HgI2 (yellow, 298 K) by measurement -> formation enthalpy -25 kcal/mol
BeO (291 K) by measurement -> formation enthalpy -144 kcal/mol
Au(OH)3 (298 K) by measurement -> formation enthalpy -100 kcal/mol
PbF2 by measurement -> formation enthalpy -160 kcal/mol
KHg (triclinic, 298 K) by measurement -> formation enthalpy -13 kcal/mol
SrMoO4 (298 K) by measurement -> formation enthalpy -371 kcal/mol
AgNCO by measurement -> formation enthalpy -23 kcal/mol
Mg2SiO4 (spinel, 298 K) by measurement -> formation enthalpy -513 kcal/mol
PbF2 (298 K) by measurement -> formation enthalpy -159 kcal/mol
H3BO3 (298 K) by measurement -> formation enthalpy -261 kcal/mol
CuH (298 K) by measurement -> formation enthalpy 5.1 kcal/mol
Mn2O3 (298 K) by measurement -> formation enthalpy -228 kcal/mol
LiH (Fm-3m, rock-salt, 298 K) by measurement -> formation enthalpy -22 kcal/mol
PtBr4 by measurement -> formation enthalpy -42 kcal/mol
BaO (298 K) by measurement -> formation enthalpy -133 kcal/mol
PbB6O10 (polycrystal, 298 K) by measurement -> formation enthalpy -1000 kcal/mol
PdO (standard value) by measurement -> formation enthalpy -27 kcal/mol
PbO (298 K) by measurement -> formation enthalpy -52 kcal/mol
OsO4 (yellow form, 298 K) by measurement -> formation enthalpy -93 kcal/mol
LiBH4 (298 K) by measurement -> formation enthalpy -45 kcal/mol
TiB2 by measurement -> formation enthalpy -71 kcal/mol
PbO2 (298 K) by measurement -> formation enthalpy -66 kcal/mol
KF(HF)3 (298 K) by measurement -> formation enthalpy -373 kcal/mol
BeF2 (amorphous, glassy, 298 K) by measurement -> formation enthalpy -244 kcal/mol